Thorium(IV) phosphide exhibits a bandgap of around 0.43 eV.

What is the bandgap of Ni3Th7? It has none, as it is a metal.